Measured properties

Experiment gives GaNMn3 (polycrystal, antiperovskite, average grain size 3-4 um, 50 K window at magnetic transition) a linear thermal expansion coefficient of -76 10⁻⁶/K.
Experiment gives La2Zr2O7 (1273 K) a linear thermal expansion coefficient of 9.1 10⁻⁶/K.
Experiment gives Sn (in the basal plane, 293 K) a linear thermal expansion coefficient of 15 10⁻⁶/K.
Experiment gives RbI (Fm-3m, rock-salt, 2.462 K) a linear thermal expansion coefficient of -0.0019 10⁻⁶/K.
Experiment gives Ta2N (300 to 1273 K) a linear thermal expansion coefficient of 5.2 10⁻⁶/K.
Experiment gives Bi (approximate, 298 K) a linear thermal expansion coefficient of 13 10⁻⁶/K.
Experiments find that TiC (Fm-3m, NaCl type, 285 to 543 K) has a linear thermal expansion coefficient of 7.9 10⁻⁶/K.
Experiments find that KY(WO4)2 (along b, 300 K) has a linear thermal expansion coefficient of 3 10⁻⁶/K.
Experiments find that MgTi1.6Zr0.4O5 (pseudobrookite, Cmcm setting, along b, 293 to 1293 K) has a linear thermal expansion coefficient of 11 10⁻⁶/K.
Experiment gives Sr0.5Zr2(PO4)3 (powder, NZP type, along a, 298 to 1273 K) a linear thermal expansion coefficient of 2.2 10⁻⁶/K.
Experiments find that InSb (I, 470 to 525 K) has a linear thermal expansion coefficient of 5.5 10⁻⁶/K.
Experiment gives TaC (face centered cubic, 293 to 2473 K) a linear thermal expansion coefficient of 6.5 10⁻⁶/K.
Experiment gives Fe3C (298 K) a linear thermal expansion coefficient of 6 10⁻⁶/K.
Experiments find that Pd (Fm-3m, fcc, 293 to 373 K) has a linear thermal expansion coefficient of 12 10⁻⁶/K.
Experiment gives Al2TiO5 (pseudobrookite, Bbmm setting, along a) a linear thermal expansion coefficient of 11 10⁻⁶/K.
Experiments find that SrV0.9Nb0.1O3 (oxygen-nonstoichiometric (3-delta), in 10% H2-N2, 773 to 1223 K) has a linear thermal expansion coefficient of 20 10⁻⁶/K.